KBr (Fm-3m, polycrystal, NaCl structure, derived from elastic constants and density, VRH average) | measured | transverse speed of sound 1.685 km/s
Ni80P20 (amorphous) | measured | transverse speed of sound 2.13 km/s
Pb5Ge3O11 (hexagonal, polarised along [100], along [010], 293 K) | measured | transverse speed of sound 1.67 km/s
Pb0.47Sn0.53Te (Fm-3m, NaCl type, polarised along [001], along [110], 298 K) | measured | transverse speed of sound 1.38 km/s
YBa2Cu3O7 (ceramic, 300 K) | measured | transverse speed of sound 2.6 km/s
KAl3Si3O10(OH)2 (muscovite, displacement along [010], along [001]) | measured | transverse speed of sound 2.05 km/s
MgAl2O4 (isotropic average from single-crystal moduli, 750 K) | measured | transverse speed of sound 5.4 km/s
GaAs (F-43m, zincblende, parallel-polarised mode, along [110]) | measured | transverse speed of sound 3.35 km/s
W (cubic, polarised along [1-10], along [110], 298 K) | measured | transverse speed of sound 2.81 km/s
LiBr (Fm-3m, rock salt, Hill average of single-crystal elastic constants, 295 K) | measured | transverse speed of sound 2.083 km/s
FeBO3 (trigonal, Hill average of single-crystal stiffnesses, 298 K) | measured | transverse speed of sound 5.186 km/s
GeO2 (polycrystal, α-quartz) | measured | transverse speed of sound 2.55 km/s
InSb (polarised along [1-10], along [110], 293 K) | measured | transverse speed of sound 1.61 km/s
InP (long-wavelength limit, along [100]) | measured | transverse speed of sound 3.1 km/s
AlAs (F-43m, zincblende, along [100]) | measured | transverse speed of sound 3.92 km/s
SrO (Hill average of single-crystal elastic constants, 300 K) | measured | transverse speed of sound 3.43 km/s
GaAs | measured | transverse speed of sound 3 km/s
SiC (macroscopically isotropic) | measured | transverse speed of sound 7.6 km/s
KZnF3 (Pm-3m, cubic perovskite, isotropic Hill average of measured single-crystal elastic constants, 295 K) | measured | transverse speed of sound 3.121 km/s
MgAl5.2O8.8 (Fd-3m, polycrystal, spinel, Hill average from single-crystal data) | measured | transverse speed of sound 5.66 km/s
SrCl2 (Fm-3m, fluorite, isotropic Hill average from single-crystal constants, 298 K) | measured | transverse speed of sound 2.173 km/s
MnF2 (P42/mnm, polycrystal, rutile) | measured | transverse speed of sound 2.76 km/s
Ce0.75Fe3CoSb12 (Im-3, skutterudite, over 95% dense, 298 K) | measured | transverse speed of sound 2.71 km/s
Si (along [100], 300 K) | measured | transverse speed of sound 5.8 km/s